Experimental results

composition, source, hole mobility [cm²/(V s)]
"CoO (undoped or Ti-doped, p-type at high oxygen activity, Hall, 1413 K)", lab-measured, 0.06
"C (Fd-3m, diamond, synthetic diamond)", lab-measured, 480
"Sb2S3 (drift, 300 K)", lab-measured, 1
"CuGa0.94Ti0.06S2 (film, 1.1e+13 carriers per cm³, chalcopyrite, p-type, Hall)", lab-measured, 27.18
GeTe, lab-measured, 70
GaAs (bulk), lab-measured, 400
"Pb0.95Eu0.05Se (film, 5e+16 carriers per cm³, p-type, epilayer on BaF2, Se enriched, Hall coefficient at 1 T, Hall, 77.4 K)", lab-measured, 1280
"GaAs (F-43m, zincblende, intrinsic material, 300 K)", lab-measured, 400
HgTe, lab-measured, 500
"Te (P3121, hexagonal, heavy holes, 300 K)", lab-measured, 700
"PbSe (4.2e+19 carriers per cm³, p-type, heavily NaCl-doped, Hall, 298 K)", lab-measured, 270
"GaAs (5e+18 carriers per cm³, Mg-implanted, p-type, at concentration peak, Hall, 300 K)", lab-measured, 90
"GaN (film, wurtzite, p-type, Mg-doped, typical approximate value at hole densities in the lower 10^17 cm-3, 298 K)", lab-measured, 10
"SiC (F-43m, 1e+16 carriers per cm³, 3C, p-type, Hall, 300 K)", lab-measured, 40
"GaAs (F-43m, zincblende, low doping, 298 K)", lab-measured, 300
"InP (very lightly doped limit, 300 K)", lab-measured, 150
"GaSb (purest material available, 300 K)", lab-measured, 1400
"SiC (β, 300 K)", lab-measured, 10
SiC (6H), lab-measured, 100
PbSe (300 K), lab-measured, 930
"AlSb (undoped, p-type, 77 K)", lab-measured, 2000
"ZnSb (lightly doped, 300 K)", lab-measured, 350
"Si (low field, 298 K)", lab-measured, 480
"Ge (high-purity p-type, approximate supplier data sheet value, carriers about 1-4e10 per cm3, Hall, 80 K)", lab-measured, 35000